Experimental results

- Zn3As2 (α, tetragonal): density (lab-measured) 5.66 g/cm³
- Pt: density (lab-measured) 21.6 g/cm³
- FeWO4 (monoclinic): density (lab-measured) 7.647 g/cm³
- MnUO4 (Imma): density (lab-measured) 7.57 g/cm³
- NaAl2(AlSi3O10)(OH)2 (C2/m, paragonite-1M, calculated from X-ray cell): density (lab-measured) 2.885 g/cm³
- ThO2 (Fm-3m, thorianite, from unit cell): density (lab-measured) 9.987 g/cm³
- Ga (orthorhombic C, 298 K): density (lab-measured) 5.91 g/cm³
- Ti2B5 (hexagonal, theoretical (X-ray) density): density (lab-measured) 4.63 g/cm³
- C (graphite, 300 K): density (lab-measured) 2.24 g/cm³
- NaCa2Al5Si5O20(H2O)6 (thomsonite): density (lab-measured) 2.36 g/cm³
- ZnO (P63mc, wurtzite, 300 K): density (lab-measured) 5.67 g/cm³
- VC0.78 (NaCl type): density (lab-measured) 5.607 g/cm³
- (NH4)2Cr2O7 (C2/c): density (lab-measured) 2.155 g/cm³
- SrSO4 (Pnma, celestite, 298 K): density (lab-measured) 3.96 g/cm³
- TiH2 (285 K): density (lab-measured) 3.9 g/cm³
- Mn2TiO4 (Fd-3m, β, cubic spinel): density (lab-measured) 4.506 g/cm³